Reported measurements

CdS (film, effective value for high-frequency thickness-mode transducer, along c) | measured | static permittivity 9.5
WO3 (P21/c, monoclinic, approximate value, 298 K) | measured | static permittivity 1000
Sr0.5Ba0.5Nb2O6 | measured | static permittivity 380
SiO2 (quartz) | measured | static permittivity 4.6
Pb(Zn0.3183Nb0.6367Ti0.045)O3 (Fe-doped, after poling, approximate (5000-7000), along [001], 298 K) | measured | static permittivity 6000
PbZr0.5Ti0.5O3 (ceramic, bulk ceramic) | measured | static permittivity 625
Bi3.25La0.75Ti2.91Ta0.09O12 (ceramic, at 1 MHz, 298 K) | measured | static permittivity 200
SiO2 (amorphous, fused quartz, microwave) | measured | static permittivity 3.8
Yb2BaCu0.75Zn0.25O5 (ceramic, microwave frequency) | measured | static permittivity 12
Si3N4 (amorphous, film, supported dc glow-discharge sputtered, density 15 to 20% below bulk) | measured | static permittivity 6.4
(Ba0.84Ca0.15Sr0.01)(Zr0.09Ti0.9Sn0.01)O3 (ceramic) | measured | static permittivity 4200
BaSO4 (barytes, along c) | measured | static permittivity 7.7
HgTe (F-43m, zincblende) | measured | static permittivity 21
KF (powder, at 63 MHz, powder value converted to compact solid, 291 K) | measured | static permittivity 5.9
NaCl (typical value, low audio frequency, 298 K) | measured | static permittivity 5.9
LiNbO3 (free (constant stress), along c) | measured | static permittivity 30
AlN (ceramic, at 1 MHz, >99.8% purity) | measured | static permittivity 8.9
Al2O3 (R-3c, ceramic, corundum, at 1 MHz, 99.9% purity) | measured | static permittivity 9.9
PbZr0.52Ti0.48O3 (film, tetragonal perovskite, at 1 kHz, sputtered 0.3 um film, 298 K) | measured | static permittivity 588
NiO (at 1 to 100 MHz, 300 K) | measured | static permittivity 12
ZnO (along a) | measured | static permittivity 7.7
BaSO4 (barite, radio frequencies, natural mineral, along b) | measured | static permittivity 12
Y2BaCu0.5Zn0.5O5 (ceramic, microwave frequency) | measured | static permittivity 14
C (Fd-3m, polycrystal, diamond, 45 MHz to 20 GHz) | measured | static permittivity 5.6
AlSb (F-43m, zincblende, 300 K) | measured | static permittivity 12
LiNbO3 (small alternating voltage, along c, 298 K) | measured | static permittivity 30
SiO2 (amorphous, fused silica) | measured | static permittivity 4
Al2O3 (ceramic, corundum, at 1 MHz, high-alumina ceramic, not fully dense) | measured | static permittivity 9.8
S (along a) | measured | static permittivity 3.6
Ge (at 9.37 GHz, 300 K) | measured | static permittivity 17
La0.18Y1.82O3 (microwave, hundreds of MHz to tens of GHz) | measured | static permittivity 12
Ba3Co0.125Mg0.875Ta2O9 (ceramic, at microwave frequencies) | measured | static permittivity 23